{"formula": "Ni (600 K)", "source": "measured", "resistivity [μΩ cm]": 26.1}
{"formula": "Pu (ε, temperature not stated; high-temperature phases above room temperature)", "source": "measured", "resistivity [μΩ cm]": 123}
{"formula": "Au (conductivity, fine gold)", "source": "measured", "resistivity [μΩ cm]": 2.19}
{"formula": "Ti (pure bulk, 293 K)", "source": "measured", "resistivity [μΩ cm]": 42}